Reported measurements

[experimental] U(UO2)(PO4)2 (powder, triclinic): unit cell = a = 8.821 Å, b = 9.217 Å, c = 5.477 Å